Experimental results

Q: What Curie-Weiss temperature has been measured for MnTe2 (Pa-3, pyrite, C2)?
A: -472 K.

Task: give the experimental result for Tm (P63/mmc, hcp, in the basal plane).
Answer: Curie-Weiss temperature -17 K

Q: What Curie-Weiss temperature has been measured for Cs2FeO4?
A: -25 K.

Task: give the experimental result for AmO2 (Fm-3m, polycrystal, fluorite, fit 15-40 K).
Answer: Curie-Weiss temperature -21 K